Reported measurements

When GaAs (likely low temperature) is measured, the band gap is 1.52 eV. Researchers measured CdSe (film, hexagonal, polycrystalline electrodeposited film, nanosphere morphology) and found that its band gap is 1.81 eV. Researchers measured ZnSe (direct, near 0 K, 0 K) and found that its band gap is 2.82 eV. When GeS (indirect, bulk) is measured, the band gap is 1.65 eV.